Measured properties

| compound | bulk modulus [GPa], measured |
|---|---|
| Mg0.24Fe0.72O (Fm-3m, halite) | 151.3 |
| SiO2 (high quartz, high-temperature phase) | 54 |
| Ti | 108.4 |
| Os (polycrystal, 298 K) | 373 |